Table 1. Band gap of some solids
Material	Eg (eV)
AgAlGeSe4	2.02
AgAlS2	3.13
TaAl3	0
PuAl2	0